## Ag5Pb14Sb21S48 (fizélyite, monoclinic)
Measured results
unit cell: a = 19.277 Å, b = 13.235 Å, c = 8.723 Å

## LaOAgS (P4/nmm)
Measured results
unit cell: a = 4.05 Å, c = 9.039 Å

## Ho2Co7B3 (P6/mmm, 298 K)
Measured results
unit cell: a = 5.033 Å

## TiCu4 (Au4Zr type)
Measured results
unit cell: a = 4.526 Å

## PdMn3N (perovskite type)
Measured results
unit cell: a = 3.979 Å

## NaCe3GeS7 (hexagonal)
Measured results
unit cell: a = 10.225 Å, c = 5.803 Å

## NH4(UO2)(AsO4)(H2O)3 (P4/ncc)
Measured results
unit cell: a = 7.189 Å, c = 18.191 Å

## Ba0.6K0.4BiO3 (Pm-3m, cubic perovskite)
Measured results
unit cell: a = 4.283 Å

## USb
Measured results
unit cell: a = 6.209 Å

## Nd (Im-3m, β, bcc, high-temperature phase, 868 C to melting point)
Measured results
unit cell: a = 4.13 Å

## K2SiF6 (Fm-3m, powder, hieratite)
Measured results
unit cell: a = 8.184 Å

## SrLi0.5Os0.5O3 (perovskite, pseudocubic subcell, cube root of volume per formula unit)
Measured results
unit cell: a = 3.93 Å

## Pd2Sn (paolovite)
Measured results
unit cell: a = 8.11 Å, b = 5.662 Å, c = 4.324 Å

## Al(SO4)(OH)(H2O)5 (jurbanite, P2_1/n setting)
Measured results
unit cell: a = 8.396 Å, b = 12.479 Å, c = 8.155 Å

## Ni44Co6Mn40Sn10 (Fm-3m, L2_1 austenite)
Measured results
unit cell: a = 5.987 Å

## MgFe2Ti3O10 (kennedyite)
Measured results
unit cell: a = 3.73 Å, b = 9.77 Å, c = 9.95 Å